Laboratory data

compound	monoclinic angle β (lab-measured) [°]
Ba3PbBi6Se13 (monoclinic, 168 K)	91
P4N4F8 (monoclinic)	110
BaTi2O5 (floating-zone grown)	103
Tl7Pb22As55S108 (heptasartorite)	102